NaCl (Fm-3m, NaCl structure, for Na, 823 to 993 K) by measurement -> diffusion prefactor D0 3.1 cm²/s
Ni0.77Al0.23 (ordered Ni3Al, interdiffusion, Boltzmann-Matano, for Al) by measurement -> diffusion prefactor D0 1.2 cm²/s
Si (amorphous, film, a-Si:H, 15.4 at.% H, n-type, 1e-2 PH3/SiH4 in gas, for H) by measurement -> diffusion prefactor D0 0.0091 cm²/s
Mg (for Mg, along c, 740 to 908 K) by measurement -> diffusion prefactor D0 1 cm²/s
Fe (Im-3m, polycrystal, α, for W, 973 to 1173 K) by measurement -> diffusion prefactor D0 69 cm²/s
Al0.9594Mg0.0406 (interdiffusion, for Mg, 690 to 818 K) by measurement -> diffusion prefactor D0 0.45 cm²/s
CoO (self-diffusion in Co-deficient oxide at 0.2 atm O2, tracer value divided by correlation factor 0.78, for Co) by measurement -> diffusion prefactor D0 0.0052 cm²/s
Ca2SiO4 (for Ca) by measurement -> diffusion prefactor D0 0.02 cm²/s
CoO (for Co, 1073 to 1623 K) by measurement -> diffusion prefactor D0 0.0022 cm²/s
AlSb (F-43m, zincblende, for Al) by measurement -> diffusion prefactor D0 2 cm²/s
Li (polycrystal, purity listed as 92.5%, for Au, 320 to 426 K) by measurement -> diffusion prefactor D0 0.21 cm²/s
Ti0.869Fe0.131 (for Nb, 1173 to 1373 K) by measurement -> diffusion prefactor D0 9.9 cm²/s
Ti (polycrystal, β, lower-energy term of two listed, for Cr, 1223 to 1873 K) by measurement -> diffusion prefactor D0 0.005 cm²/s
Ni (dilute solute, about 1% alloy diffusion couple, for Ti) by measurement -> diffusion prefactor D0 0.86 cm²/s
Ni (Fm-3m, fcc, for H) by measurement -> diffusion prefactor D0 0.0045 cm²/s
Pt (protium, absence of trapping, for H) by measurement -> diffusion prefactor D0 0.006 cm²/s
Fe (α, for H) by measurement -> diffusion prefactor D0 0.00064 cm²/s
Fe (α, for C, 238 to 1168 K) by measurement -> diffusion prefactor D0 0.02 cm²/s
Y (α, for N, 1508 to 1733 K) by measurement -> diffusion prefactor D0 0.001 cm²/s
Pr (P63/mmc, polycrystal, dhcp, for Co, 885 to 1039 K) by measurement -> diffusion prefactor D0 0.047 cm²/s
Tl2Se (pseudo-hexagonal, for Se, 423 to 573 K) by measurement -> diffusion prefactor D0 2.25e-05 cm²/s
Sn (I41/amd, β, tetragonal, for Sn, in the basal plane) by measurement -> diffusion prefactor D0 11 cm²/s
Al (fcc, self-diffusion, for Al) by measurement -> diffusion prefactor D0 1.7 cm²/s
Li2Si2O5 (amorphous, glass, 18O tracer, for O, 623 to 723 K) by measurement -> diffusion prefactor D0 1.33e-10 cm²/s
Ni (fcc, for Ni) by measurement -> diffusion prefactor D0 0.92 cm²/s
TbPO4 (I41/amd, zircon structure, 3He, synthetic, for He) by measurement -> diffusion prefactor D0 400000 cm²/s
Au (for Au, 1023 to 1298 K) by measurement -> diffusion prefactor D0 0.26 cm²/s
Nb (above 0 C, dilute H limit, for H) by measurement -> diffusion prefactor D0 0.0005 cm²/s
Mo (for Fe, 1173 to 1473 K) by measurement -> diffusion prefactor D0 0.0037 cm²/s
Ni (dilute, for Pt) by measurement -> diffusion prefactor D0 2.5 cm²/s
NiO (in air, for Ni, 1273 to 1673 K) by measurement -> diffusion prefactor D0 0.00044 cm²/s
Ti (polycrystal, β, high-activation-energy term of two-exponential fit, for Cr, 1243 to 1923 K) by measurement -> diffusion prefactor D0 14 cm²/s